In the laboratory, Ti0.95U0.05 (γ, interdiffusion, for Ti, 1223 to 1348 K) shows a diffusion prefactor D0 of 0.00046 cm²/s.
According to lab measurements, MgO (for Ni, 1273 to 2123 K) has a diffusion prefactor D0 of 1.8e-05 cm²/s.
According to lab measurements, Ti (Im-3m, β, above about 1200 C, for Mn) has a diffusion prefactor D0 of 12 cm²/s.
In the laboratory, Pd (α, for H, 533 to 913 K) shows a diffusion prefactor D0 of 0.00294 cm²/s.
According to lab measurements, Cu0.9Zn0.1 (α, chemical interdiffusion coefficient, for Zn) has a diffusion prefactor D0 of 0.083 cm²/s.
According to lab measurements, Cr0.0993Ni0.9007 (polycrystal, for Ni, 1223 to 1523 K) has a diffusion prefactor D0 of 0.039 cm²/s.
In the laboratory, UO2 (non-irradiated, hydrogen probably molecular, for H) shows a diffusion prefactor D0 of 0.037 cm²/s.
According to lab measurements, Nb (for Nb, 1873 to 2273 K) has a diffusion prefactor D0 of 28.18 cm²/s.
In the laboratory, GaAs (for S, 1023 to 1273 K) shows a diffusion prefactor D0 of 2e-05 cm²/s.
According to lab measurements, W (Im-3m, polycrystal, bcc, for W, 2073 to 2676 K) has a diffusion prefactor D0 of 1.88 cm²/s.
In the laboratory, Cu (for In, 1071 to 1354 K) shows a diffusion prefactor D0 of 1.87 cm²/s.
In the laboratory, Ag (volume diffusion, for Ag) shows a diffusion prefactor D0 of 0.72 cm²/s.
In the laboratory, Mo0.831Cr0.169 (for Cr, 1473 to 1623 K) shows a diffusion prefactor D0 of 4.3 cm²/s.
In the laboratory, Al2O3 (oxygen partial pressure about 0.21, for Fe) shows a diffusion prefactor D0 of 0.014 cm²/s.
In the laboratory, Fe0.929Mn0.071 (for Fe, 1263 to 1513 K) shows a diffusion prefactor D0 of 0.11 cm²/s.
In the laboratory, Mn0.18Pt0.82 (Pm-3m, L1_2 (Cu3Au type), Pt-rich, structural vacancies, for Mn, 1023 to 1283 K) shows a diffusion prefactor D0 of 2.1e-10 cm²/s.
According to lab measurements, Co (ferromagnetic range, for Fe, 1081 to 1393 K) has a diffusion prefactor D0 of 0.34 cm²/s.
In the laboratory, Cr0.218Ni0.782 (for Cr) shows a diffusion prefactor D0 of 0.1 cm²/s.
In the laboratory, Fe3Al (A2/B2, approximate composition, for In) shows a diffusion prefactor D0 of 1.9 cm²/s.
According to lab measurements, Tl (alpha, for Tl, in the basal plane, 420 to 500 K) has a diffusion prefactor D0 of 0.4 cm²/s.
According to lab measurements, Fe0.706Ni0.247V0.047 (for Fe, 1273 to 1473 K) has a diffusion prefactor D0 of 0.0022 cm²/s.
According to lab measurements, ZnS (self-diffusion, argon ambient, near minimum total pressure, for S, 873 to 1073 K) has a diffusion prefactor D0 of 0.00214 cm²/s.
According to lab measurements, GaAs (with Q = 2.7 eV, for Sn) has a diffusion prefactor D0 of 0.035 cm²/s.
According to lab measurements, PbS (with Ag2S added, for Ni, 473 to 773 K) has a diffusion prefactor D0 of 17.8 cm²/s.
According to lab measurements, Pb (polycrystal, lattice self-diffusion, for Pb) has a diffusion prefactor D0 of 1.17 cm²/s.
According to lab measurements, Cu0.69Zn0.31 (α, for Cu, 850 to 1178 K) has a diffusion prefactor D0 of 0.34 cm²/s.
According to lab measurements, Ca0.8Na0.2Al1.8Si2.2O8 (plagioclase, coupled NaSi-CaAl interdiffusion, approximate composition An80, for NaSi-CaAl) has a diffusion prefactor D0 of 11 cm²/s.
According to lab measurements, Fe (Im-3m, bcc, paired with paramagnetic Q 250.6 kJ/mol, for Fe) has a diffusion prefactor D0 of 2.8 cm²/s.
In the laboratory, Nb (bcc, monovacancy term of two-exponential fit, for Nb) shows a diffusion prefactor D0 of 0.008 cm²/s.
According to lab measurements, Ni0.422Pd0.578 (chemical interdiffusion, for Ni, 900 to 1200 K) has a diffusion prefactor D0 of 0.38 cm²/s.
In the laboratory, NaCl (for Co, 880 to 1030 K) shows a diffusion prefactor D0 of 0.008 cm²/s.
In the laboratory, UO2 (4He, infused, for He) shows a diffusion prefactor D0 of 7.19e-06 cm²/s.